{"formula": "H2O (ice V, to ice VI, 260 K)", "source": "measured", "transition pressure [GPa]": 0.6}
{"formula": "ZrMo2O8 (cubic, to high-pressure phase)", "source": "measured", "transition pressure [GPa]": 0.7}
{"formula": "PbZrO3 (powder, orthorhombic perovskite, to monoclinic phase III, approximate, 298 K)", "source": "measured", "transition pressure [GPa]": 35}
{"formula": "EuO (collapsed NaCl, to CsCl structure, 298 K)", "source": "measured", "transition pressure [GPa]": 40}
{"formula": "AlPO4 (P3221, α (berlinite), to orthorhombic Cmcm structure, approximate)", "source": "measured", "transition pressure [GPa]": 13}
{"formula": "NH4HSO4 (IV, to V, 467 K)", "source": "measured", "transition pressure [GPa]": 0.98}
{"formula": "LiBH4 (Pnma, orthorhombic Pnma (phase I), to high-pressure phase II)", "source": "measured", "transition pressure [GPa]": 1.2}
{"formula": "MgZrF6 (cubic, to octahedrally tilted structure)", "source": "measured", "transition pressure [GPa]": 0.37}